## NiMn (P4/mmm, AuCu I type, for Ni-Mn)
Measured results
bond length: 2.6 Å

## Nb3Ge (Pm-3n, A15, for Nb-Nb)
Measured results
bond length: 2.6 Å

## Mn (β, for Mn-Mn)
Measured results
bond length: 2.4 Å

## Ca10Si18O46(H2O)18 (okenite, average over Ca-O polyhedra, refined structure, for Ca-O)
Measured results
bond length: 2.4 Å

## CsI (Fm-3m, NaCl structure, for Cs-I)
Measured results
bond length: 3.8 Å

## UGe2 (for U-U)
Measured results
bond length: 3.9 Å

## FeS2 (FeS2 type, for Fe-S)
Measured results
bond length: 2.3 Å

## Pu (ε (bcc), for Pu-Pu)
Measured results
bond length: 3.1 Å